Laboratory data

When Ag (Fm-3m, fcc, 293 K) is measured, the unit cell is a = 4.089 Å.
Researchers measured Sn3As2 (rhombohedral, hexagonal cell) and found that its unit cell is a = 4.09 Å.
Researchers measured Ag2O (Pn-3m, C3 (cuprite type)) and found that its unit cell is a = 4.74 Å.
Researchers measured Rb2Mo6Se6 (P63/m) and found that its unit cell is c = 4.483 Å.
Researchers measured MnSi (P213, FeSi type (B20)) and found that its unit cell is a = 4.55 Å.
When Cu2Pb5(SO4)3(CO3)(OH)6 (caledonite) is measured, the unit cell is c = 6.563 Å.
Researchers measured Pd25Ge9 (P3, marathonite, trigonal) and found that its unit cell is a = 7.391 Å, c = 10.477 Å.
Researchers measured Sm2Co7B3 (P6/mmm, 298 K) and found that its unit cell is a = 5.088 Å.
Researchers measured CdO2 (Pa-3, pyrite type) and found that its unit cell is a = 5.27 Å.
Researchers measured Hg (R-3m, solid, below melting point) and found that its unit cell is a = 3.46 Å, c = 6.71 Å.
Researchers measured NaHSi2O5(H2O)3 (powder, kanemite, synthetic) and found that its unit cell is a = 4.946 Å, b = 20.51 Å, c = 7.277 Å.
Researchers measured Ba3B2N4 (orthorhombic) and found that its unit cell is a = 4.247 Å, b = 11.056 Å, c = 14.757 Å.